- In (I4/mmm, A6, 293 K): density (measured) 7.293 g/cm³
- Pt (Fm-3m, fcc, from unit cell): density (measured) 21.458 g/cm³
- Al2O3 (ceramic, approximate value): density (measured) 3.95 g/cm³
- FeWO4 (ferberite, specific gravity): density (measured) 7.5 g/cm³
- InN (hexagonal): density (measured) 6.89 g/cm³
- Ce2Al4Si11O4N18 (orthorhombic, calculated X-ray density): density (measured) 3.658 g/cm³
- TlNO3 (294.55 K): density (measured) 5.555 g/cm³
- MnSe (cubic): density (measured) 5.35 g/cm³
- Zn (P63/mmc, hcp, 293 K): density (measured) 7.12 g/cm³
- Sr0.99La0.01F2.01 (Fm-3m, fluorite, directly measured, not X-ray density): density (measured) 4.29 g/cm³
- Pb5(VO4)3Cl (vanadinite, specific gravity, rounded): density (measured) 7 g/cm³
- TiO2 (P42/mnm, rutile, synthetic, specific gravity): density (measured) 4.26 g/cm³